Laboratory data

Cu (Fm-3m, A1, adiabatic, 298 K) | measured | elastic constant C11 168 GPa
(NH4)2Cd2(SO4)3 (P213, cubic) | measured | elastic constant C11 77 GPa
FeO (cubic, nonstoichiometric wüstite, zero-pressure value of linear fit below 4.7 GPa) | measured | elastic constant C11 217 GPa
Th (adiabatic, 298 K) | measured | elastic constant C11 75 GPa